Laboratory data

composition, source, thermal conductivity [W/(cm K)]
"AlN (P63mc, ceramic, wurtzite, hot-pressed)", measured, 2
"Ag0.397Pd0.603 (polycrystal, annealed)", measured, 0.3
"Ca0.099Ba0.901TiO3 (sample density 5.6 g/cm3, 328.2 K)", measured, 0.0345
GaP (300 K), measured, 0.97